In the laboratory, Zr0.875Sn0.25Ti0.875O4 (ceramic, microwave, about 10 GHz) shows a static permittivity of 38.
In the laboratory, Pb5(PO4)3Cl (pyromorphite, at 75 cm wavelength, in the basal plane) shows a static permittivity of 26.